Laboratory data

composition & method & Young's modulus [GPa] \\
\hline
Cs (Im-3m, bcc, 298 K) & experiment & 1.7 \\
Cr (polycrystal, bcc, swaged arc-cast electrolytic metal, recrystallized at 1200 C, 1073 K) & experiment & 255 \\
SiC (ceramic, sintered, 5% porosity, 293 K) & experiment & 400 \\
Al2O3 (ceramic, 99.5% pure substrate, density 3.85 g/cm3) & experiment & 350 \\
W (bcc, along [100]) & experiment & 385 \\
Cu (soft) & experiment & 130 \\
Pd & experiment & 117 \\
Pd0.9527Ru0.0473 (annealed) & experiment & 148 \\